Values from experiment

- B (R-3m, β (rhombohedral)): band gap (experimental) 1.6 eV
- GaAs (heavily doped p-type): band gap (experimental) 1.4 eV
- Cu3SbS3 (film, sulfurised sputtered Cu-Sb precursor, predominant phase): band gap (experimental) 1.83 eV
- TlSn2I5: band gap (experimental) 2.14 eV
- In0.49Ga0.51P: band gap (experimental) 1.8 eV
- WSe2 (indirect, bulk): band gap (experimental) 1.3 eV
- GaP (indirect, 300 K): band gap (experimental) 2.3 eV
- SiC (6H, indirect, 0 K): band gap (experimental) 2.92 eV
- ZnSe (F-43m, zincblende, direct, 4 K): band gap (experimental) 2.82 eV
- ScP: band gap (experimental) 1.1 eV
- GaAs (at low temperature): band gap (experimental) 1.52 eV
- GaP (cubic (Td), indirect): band gap (experimental) 2.35 eV
- Pu3S4: band gap (experimental) 0.5 eV
- CuInS2 (film, roquesite, direct, optical absorption, 300 K): band gap (experimental) 1.54 eV
- SiC: band gap (experimental) 2.9 eV
- InAs (direct, 4 K): band gap (experimental) 0.42 eV
- Si (film, strained epitaxial film on sapphire, slightly amorphised, surface photovoltage spectroscopy): band gap (experimental) 1.1 eV
- PbSe (direct, approximate, optical absorption, 300 K): band gap (experimental) 0.28 eV
- ZrSe3: band gap (experimental) 1.2 eV
- InAs (F-43m, zincblende, direct): band gap (experimental) 0.41 eV
- Al0.532In0.468P (indirect, 298 K): band gap (experimental) 2.34 eV
- CdTe (direct, 77 K): band gap (experimental) 1.6 eV
- Si (approximate, from absorption edge near 1.1 um): band gap (experimental) 1.1 eV
- Bi2Te3 (indirect, 298 K): band gap (experimental) 0.14 eV
- BN (cubic, indirect, estimated from luminescence, cathodoluminescence): band gap (experimental) 6.17 eV
- Al0.3Ga0.7As (unstrained, 300 K): band gap (experimental) 1.8 eV
- In0.25Ga0.75As (film, strained on GaAs, optical measurement): band gap (experimental) 1.18 eV
- SiC (P63mc, 4H, indirect, 0 K): band gap (experimental) 3.28 eV
- GaN (film, cubic, on MgO substrate, optical transmission and/or reflection, 300 K): band gap (experimental) 3.21 eV
- InN: band gap (experimental) 0.65 eV
- CdTe (film, direct, polycrystalline film): band gap (experimental) 1.45 eV
- Ag1.75InSb5.75Se11 (monoclinic): band gap (experimental) 0.94 eV